In the laboratory, CdTe (at 10600 nm) shows a refractive index of 2.67.

According to lab measurements, Bi12GeO20 (at 633 nm) has a refractive index of 2.54.

In the laboratory, KNbO3 (at 633 nm, orthorhombic perovskite, polarised along b, greatest principal value, 295 K) shows a refractive index of 2.3296.

In the laboratory, NaH2AsO4(H2O)1 (at 671 nm, least principal value) shows a refractive index of 1.5341.

According to lab measurements, Al2SiO5 (Pnma, at 589 nm, sillimanite, least principal value) has a refractive index of 1.657.

In the laboratory, ZnS shows a refractive index of 2.26.

In the laboratory, Cu (film, at 22.96 nm) shows a refractive index of 0.957.

In the laboratory, BaTiO3 (at 630 nm, cubic, in cubic state, not room-temperature ferroelectric phase) shows a refractive index of 2.42.

In the laboratory, Zn3(PO4)2(H2O)4 (at 589 nm, hopeite, least principal value) shows a refractive index of 1.58.

According to lab measurements, PbS (at 5000 nm) has a refractive index of 4.115.

According to lab measurements, Cs2SnCl6 (Fm-3m, at 589 nm, cubic) has a refractive index of 1.672.

According to lab measurements, SiO2 (at 2324 nm, quartz, in the basal plane) has a refractive index of 1.516.

According to lab measurements, ZnS (F-43m, at 671 nm, sphalerite) has a refractive index of 2.34.

According to lab measurements, Ca3Cr2(SiO4)3 (Ia-3d, at 589 nm, uvarovite, approximate, near-pure mineral) has a refractive index of 1.87.

In the laboratory, NiSO4(H2O)7 (at 486 nm, greatest principal value) shows a refractive index of 1.4981.

In the laboratory, LiNbO3 (at 1150 nm, trigonal 3m, along c) shows a refractive index of 2.15.

According to lab measurements, MnSO4(H2O)4 (at 589 nm, middle principal value, 298 K) has a refractive index of 1.518.

In the laboratory, CaB2O4(H2O)5 (at 589 nm, pentahydroborite, least principal value) shows a refractive index of 1.531.

In the laboratory, (UO2)6(SO4)(OH)10(H2O)12 (at 589 nm, uranopilite, middle principal value) shows a refractive index of 1.623.

According to lab measurements, SiO2 (amorphous, at 248 nm, glass) has a refractive index of 1.508.

In the laboratory, Al2(SO4)3(H2O)14 (at 589 nm, meta-alunogen, least principal value) shows a refractive index of 1.469.

According to lab measurements, MnSiO3 (at 589 nm, rhodonite, natural mineral, may contain Ca, greatest principal value) has a refractive index of 1.739.

According to lab measurements, Na4Al3Si9O24Cl (at 589 nm, marialite, in the basal plane, 298 K) has a refractive index of 1.539.

In the laboratory, Al (film, at 550 nm) shows a refractive index of 0.76.

According to lab measurements, SiO2 (amorphous, film, at 632.8 nm, PECVD film, 3 at.% N) has a refractive index of 1.46.

In the laboratory, KI (at 589 nm) shows a refractive index of 1.677.

According to lab measurements, Pb3Bi0.1Nb2O8.15 (along c) has a refractive index of 2.556.

In the laboratory, KBr (approximate, over main infrared transmission range) shows a refractive index of 1.52.

According to lab measurements, ZnS (film, at 550 nm, crystalline film, packing density at least 0.94) has a refractive index of 2.3.

According to lab measurements, K3.676Na0.286Ca0.099Al4.254Fe0.014Si11.759O32 (at 589 nm, orthoclase, natural mineral, greatest principal value) has a refractive index of 1.5236.

In the laboratory, PbAs2O6 (at 589 nm) shows a refractive index of 2.2.

According to lab measurements, K2MgF4 (at 589 nm, middle principal value) has a refractive index of 1.379.